Laboratory data

Measurements on KH2PO4 (at 1 kHz, along a, 298 K) yield a static permittivity of 43.4.

Measurements on C (Fd-3m, diamond, labelled high frequency) yield a static permittivity of 5.7.

By experiment, one obtains for Pb(Mg0.23Nb0.46Ti0.31)O3 (ceramic, doped with 2.5% Sm, eps33) a static permittivity of 10000.

By experiment, one obtains for Al2O3 (R-3c, sapphire, 50 Hz to 1 GHz, in the basal plane, 293 K) a static permittivity of 9.4.

By experiment, one obtains for MgGa2O4 (Fd-3m, spinel) a static permittivity of 11.7.

By experiment, one obtains for BaTi0.95Mn0.05O3 (ceramic, at 4.8 GHz, oxygen deficient) a static permittivity of 71.1.

Measurements on Al2O3 (R-3c, α (sapphire), along c) yield a static permittivity of 11.58.

Measurements on CdTe (5.5e+13 carriers per cm³, 10^3 to 10^5 Hz) yield a static permittivity of 11.

By experiment, one obtains for Al2O3 (ceramic, microwave frequency, sintered 1550 C) a static permittivity of 10.05.

By experiment, one obtains for SrTiO3 (amorphous, film, quasi-amorphous polar film, approximate) a static permittivity of 22.

By experiment, one obtains for GaP (F-43m, zinc blende, 300 K) a static permittivity of 11.11.

Measurements on SiO2 (amorphous, film) yield a static permittivity of 3.85.

By experiment, one obtains for TiO2 (film, 78 nm LPCVD film on Si, MOSFET gate dielectric) a static permittivity of 42.

By experiment, one obtains for Al2O3 (ceramic, microwave, used near 5.4 GHz) a static permittivity of 9.9.

By experiment, one obtains for BeO (ceramic, at 1 MHz, 99.5% BeO, density 2.85-2.88 g/cm3, 298 K) a static permittivity of 6.7.

Measurements on SrLaAlO4 (at 10 GHz, in the basal plane, 300 K) yield a static permittivity of 16.9.

By experiment, one obtains for LaSrGaO4 (tetragonal, along a) a static permittivity of 24.6.

By experiment, one obtains for KH2PO4 (low frequency, unclamped, along c) a static permittivity of 21.

Measurements on Al0.5Ta0.5O2 (ceramic, microwave frequency) yield a static permittivity of 8.7.

By experiment, one obtains for SiO2 (amorphous, approximate, microwave) a static permittivity of 3.8.

Measurements on Ba6Nb4TiO18 (ceramic, microwave frequency) yield a static permittivity of 43.

Measurements on BaTiO3 (ceramic, poled ceramic, depends on exact composition) yield a static permittivity of 1700.

By experiment, one obtains for (Ca0.4Sm0.4TiO3)0.4(Li0.5Nd0.5TiO3)0.6 (ceramic, at 5 GHz) a static permittivity of 110.

Measurements on PbZr0.56Ti0.44O3 (film, ion-beam deposited film, 800 nm thick) yield a static permittivity of 1150.